Laboratory data

Y (3d3/2, for Y) | experimental | core-level binding energy 157.7 eV
Al2O3 (film, 2p, in mixed corrosion layer on steel, for Al, 298 K) | experimental | core-level binding energy 74.7 eV